| formula | linear thermal expansion coefficient [10⁻⁶/K], experimental |
|---|---|
| Al2O3 (ceramic, typical engineering ceramic) | 8 |